composition	reflectance (lab-measured) [%]
Ag (film, at 1500 nm, chemically deposited)	97.9
Ga (Cmce, at 589 nm, orthorhombic)	71.3
Mn (at 187.8 nm)	28.8
Pt (at 600 nm, polished mirror)	64.2
CuFeS2 (I-42d, at 400 nm, chalcopyrite, mean, unpolarised light, natural ore grains)	15.5
CoAsS (cobaltite, green light)	52
Al (film, at 600 nm, fresh vacuum-evaporated surface)	91.1
Au (at 700 nm, fcc)	96.7